Going from NaK₃Sn₃Se₈ to KPb₂Cl₅, the energy gap rises from 2.2 eV to 4.79 eV.